Q: What refractive index has been measured for K0.005Na0.195Ca0.8Al1.8Si2.2O8 (at 589 nm, plagioclase, heat-treated, after heat treatment, middle principal value)?
A: 1.5716.

Q: What refractive index has been measured for TiO2 (at 1000 nm, thin-film databook value)?
A: 2.3.

Task: give the experimental result for Al2SiO4F2 (at 589 nm, topaz, least principal value).
Answer: refractive index 1.61

Task: give the experimental result for Ag3AsS3 (at 1530 nm, proustite, in the basal plane, 293 K).
Answer: refractive index 2.7728

Q: What refractive index has been measured for CoSO4(H2O)5 (at 589 nm, greatest principal value)?
A: 1.55.

Q: What refractive index has been measured for (NH4)2Mg(SO4)2(H2O)6 (at 486.1 nm, boussingaultite, middle principal value)?
A: 1.4786.

Q: What refractive index has been measured for Ni (at 632.8 nm)?
A: 2.01.

Q: What refractive index has been measured for C (diamond, visible light, early historical measurement)?
A: 2.44.

Q: What refractive index has been measured for Si (infrared transparency range)?
A: 3.42.

Task: give the experimental result for ZnAl2O4 (at 589 nm, spinel).
Answer: refractive index 1.805

Task: give the experimental result for BeSO4(H2O)4 (at 486 nm, in the basal plane).
Answer: refractive index 1.4779

Q: What refractive index has been measured for Ca4Na2Al4(PO4)4O2F6(H2O)5 (P21/m, at 589 nm, morinite, middle principal value)?
A: 1.563.

Task: give the experimental result for Ca3Al2(SiO4)3 (Ia-3d, at 589 nm, garnet (grossular)).
Answer: refractive index 1.74

Q: What refractive index has been measured for MgF2 (at 1014 nm, least principal value)?
A: 1.3742.

Task: give the experimental result for Re (at 622 nm, bulk).
Answer: refractive index 3.41

Q: What refractive index has been measured for B(OH)3 (at 589 nm, sassolite, triclinic, greatest principal value)?
A: 1.459.

Q: What refractive index has been measured for NaClO4 (Cmcm, at 589 nm, orthorhombic (H0_1), middle principal value)?
A: 1.461.

Q: What refractive index has been measured for LiNbO3 (at 630 nm, in the basal plane)?
A: 2.2906.

Task: give the experimental result for FeSO4(H2O)6 (C2/c, at 589 nm, ferrohexahydrite, greatest principal value).
Answer: refractive index 1.498

Task: give the experimental result for NaNO3 (R-3c, at 589 nm, calcite type, in the basal plane, 290 K).
Answer: refractive index 1.5874

Q: What refractive index has been measured for Si (film, at 10000 nm, polycrystalline, P-implanted 1.0e14 cm-2, annealed, 298 K)?
A: 3.3.

Task: give the experimental result for PbMoO4 (at 589 nm, wulfenite).
Answer: refractive index 2.4

Task: give the experimental result for AlCl3(H2O)6 (R-3c, at 589 nm, trigonal, in the basal plane).
Answer: refractive index 1.56

Q: What refractive index has been measured for GaAs (at 10000 nm)?
A: 3.273.

Task: give the experimental result for KAlSiO4 (at 589 nm, kalsilite, hexagonal, along c).
Answer: refractive index 1.539

Q: What refractive index has been measured for K5Ce(SO4)4 (at 591 nm, least principal value)?
A: 1.55.

Task: give the experimental result for Ca3Cr2Si3O12 (Ia-3d, at 589 nm, uvarovite garnet, natural mineral).
Answer: refractive index 1.86

Q: What refractive index has been measured for AlN (film, at 633 nm, sputtered at 800 W)?
A: 2.11.

Q: What refractive index has been measured for TiO2 (I41/amd, at 589 nm, anatase, in the basal plane, 423 K)?
A: 2.558.

Q: What refractive index has been measured for Pd (film, at 1500 nm, indicative, varies with preparation)?
A: 2.905.

Task: give the experimental result for NH4HCO3 (Pccn, at 589 nm, orthorhombic, middle principal value).
Answer: refractive index 1.5358

Q: What refractive index has been measured for TiO2 (film, approximate, antireflection coating)?
A: 2.3.